Values from experiment

When CrCl2 (four short bonds of 4+2 coordination, for Cr-Cl) is measured, the bond length is 2.39 Å.
Researchers measured Ag8Al6Si6O24I2 (sodalite, for Ag-O) and found that its bond length is 2.576 Å.
When LiFePO4 (Pnma, olivine, shortest of distorted octahedron, for Fe-O) is measured, the bond length is 2.064 Å.
Researchers measured BaAg2Sn2 (I4/mmm, ThCr2Si2 type, for Ag-Sn) and found that its bond length is 2.8 Å.
When SiO2 (β-quartz, for Si-O) is measured, the bond length is 1.62 Å.
When CaFe3Si2O8(OH) (Pnma, ilvaite, orthorhombic, average over Fe(A) octahedron, mixed Fe2+/Fe3+, for Fe-O) is measured, the bond length is 2.081 Å.
Researchers measured K2Bi8Se13 (axial bond in BiSe5 square pyramids, for Bi-Se) and found that its bond length is 2.704 Å.
When Pr2Mn17C1.77 (R-3m, Th2Zn17 type, for Mn-C) is measured, the bond length is 1.935 Å.